Q: What density has been measured for WCl5 (298 K)?
A: 3.88 g/cm³.

Q: What density has been measured for Yb (293 K)?
A: 6.977 g/cm³.

Q: What density has been measured for SnTe (300 K)?
A: 6.452 g/cm³.

Task: give the experimental result for ZrSiO4 (zircon, mineral, given as specific gravity).
Answer: density 4.68 g/cm³

Task: give the experimental result for FeSe.
Answer: density 6.78 g/cm³

Task: give the experimental result for Yb2Zr2O7 (Fm-3m, fluorite, theoretical density from XRD lattice parameter).
Answer: density 7.702 g/cm³

Q: What density has been measured for Ba(UO2)3O3(OH)2(H2O)3 (Pc, protasite, calculated from X-ray cell)?
A: 5.827 g/cm³.

Q: What density has been measured for RhAsS (pyrite-type derivative, 298 K)?
A: 7.22 g/cm³.

Task: give the experimental result for Ba4Nd7(Si12N23O)(BN3) (calculated from X-ray cell).
Answer: density 5.383 g/cm³

Task: give the experimental result for Am (hcp, 298 K).
Answer: density 13.671 g/cm³

Q: What density has been measured for MgFe(CO3)2 (pistomesite)?
A: 3.42 g/cm³.

Task: give the experimental result for Na2MgAl10O17 (β''-Al2O3).
Answer: density 3.3 g/cm³